Laboratory data

## As2O3
Experimental results
melting point: 309 °C